Values from experiment

SiO2 (cubic or tetragonal) by measurement -> melting point 1723 °C
CaFeF5 by measurement -> melting point 790 °C
BaTi4O9 (incongruent) by measurement -> melting point 1428 °C
CsCl by measurement -> melting point 641.8 °C
MgSiO3 by measurement -> melting point 1554 °C
(SbCl5)2TeCl4 by measurement -> melting point 144 °C
Fe0.8Mo0.2 (bcc, congruent minimum of bcc solid solution) by measurement -> melting point 1445 °C
Si (diamond structure) by measurement -> melting point 1412 °C
TiCl4(POCl3) by measurement -> melting point 105.7 °C
Na2SO4(H2O)10 by measurement -> melting point 32 °C
Sb2Se3 by measurement -> melting point 612 °C
GaN3Cl2 by measurement -> melting point 210 °C
CdAs2 by measurement -> melting point 620 °C
CuCl (P63mc, wurtzite) by measurement -> melting point 422 °C
BaSiO3 by measurement -> melting point 1640 °C
TiC0.80 (Fm-3m, B1 (NaCl), maximum, approximate composition) by measurement -> melting point 3065 °C
CrO2Cl2 by measurement -> melting point -96 °C
Te (hexagonal, 300 K) by measurement -> melting point 455 °C
Y3Al5O12 by measurement -> melting point 1990 °C
ZrC0.97 by measurement -> melting point 3420 °C
ZrC by measurement -> melting point 3440 °C
K2Hg3Ge2S8 (incongruent, approximate) by measurement -> melting point 576 °C
GdVO4 (I41/amd, zircon, Nd-doped) by measurement -> melting point 1800 °C
ZrO2 by measurement -> melting point 2665 °C